For Re2Sc, the bandgap is zero. Trirubidium antimonide (Rb3Sb) is a semiconductor with a bandgap of 1.0 eV.